Co4La3Sn13 has no band gap: it is a metal. How wide is the band gap in K2Cu2Sn2Se6? It's approximately 1.04 eV.